Al2Si4O10(OH)2 (pyrophyllite, triclinic) by measurement -> unit cell a = 5.161 Å, b = 8.958 Å, c = 9.351 Å
Ca6Al12Si24O72(H2O)36 (R-3m, chabazite) by measurement -> unit cell a = 13.803 Å, c = 15.075 Å
LiGeGaO4 (spinel) by measurement -> unit cell a = 8.16 Å
Zr3Rh5 (quenched from 1500 C) by measurement -> unit cell a = 8.663 Å, b = 6.986 Å, c = 8.622 Å
Ag2Se (high-naumannite (cubic), 443 K) by measurement -> unit cell a = 4.993 Å
Pu (β, mI34, above 122 °C) by measurement -> unit cell a = 9.284 Å, b = 10.463 Å, c = 7.859 Å
Al3Zr (I4/mmm) by measurement -> unit cell a = 3.999 Å, c = 17.283 Å
Fe0.4Mo6S8Sn (R-3, Chevrel phase) by measurement -> unit cell a = 9.226 Å, c = 11.342 Å
Hg0.9Pb0.1Ba2Ca2Cu3O8 (tetragonal) by measurement -> unit cell a = 3.85 Å, c = 15.836 Å
FeSb2O4 (P42/mbc, schafarzikite) by measurement -> unit cell a = 8.61 Å, c = 5.93 Å
CsCN (Pm-3m, B2) by measurement -> unit cell a = 4.239 Å
P4O6 (monoclinic) by measurement -> unit cell a = 6.422 Å, b = 7.877 Å, c = 6.786 Å